{"formula": "CaGa2P2 (hexagonal, 200 K)", "source": "experimental", "unit cell": "a = 3.824 Å, c = 16.393 Å"}
{"formula": "Sr3.98Ba6.00Eu0.02(PO4)6Cl2 (P63/m, apatite)", "source": "experimental", "unit cell": "a = 10.07 Å, c = 7.46 Å"}
{"formula": "Na0.64WO3", "source": "experimental", "unit cell": "a = 3.834 Å"}
{"formula": "ErNi2B2C (I4/mmm, 298 K)", "source": "experimental", "unit cell": "c = 10.533 Å"}
{"formula": "BaNa2Al4Si4O16 (banalsite)", "source": "experimental", "unit cell": "a = 8.496 Å, b = 9.983 Å, c = 16.755 Å"}
{"formula": "YBa2Cu3O6.95 (film, c-oriented on MgO, oxygen content inferred from c)", "source": "experimental", "unit cell": "c = 11.69 Å"}
{"formula": "NaCa2Mg4FeSi6Al2O22(OH)2 (magnesiohastingsite)", "source": "experimental", "unit cell": "a = 9.925 Å, b = 17.982 Å, c = 5.289 Å"}
{"formula": "Sm1.85Th0.15CuO4 (I4/mmm, T', slightly oxygen deficient (O4-y))", "source": "experimental", "unit cell": "a = 3.925 Å, c = 11.951 Å"}
{"formula": "YbFeZn2O5 (P63/mmc, (1,2)-type)", "source": "experimental", "unit cell": "a = 3.391 Å, c = 22.05 Å"}
{"formula": "ZrO2 (monoclinic (baddeleyite), 298 K)", "source": "experimental", "unit cell": "a = 5.147 Å"}
{"formula": "SiO2 (P41212, α-cristobalite)", "source": "experimental", "unit cell": "a = 4.971 Å, c = 6.918 Å"}
{"formula": "NaBrO3 (P213, G0_1 (NaClO3 type))", "source": "experimental", "unit cell": "a = 6.72 Å"}
{"formula": "K3Bi (P63/mmc, LT, Na3As type)", "source": "experimental", "unit cell": "a = 6.191 Å, c = 10.955 Å"}
{"formula": "Ti (P63/mmc, α, hcp, commercially pure)", "source": "experimental", "unit cell": "a = 2.95 Å, c = 4.683 Å"}
{"formula": "Sr2Co2O5 (brownmillerite)", "source": "experimental", "unit cell": "b = 5.574 Å"}
{"formula": "MnO (doubled magnetic cell, antiferromagnetic state, 80 K)", "source": "experimental", "unit cell": "a = 8.85 Å"}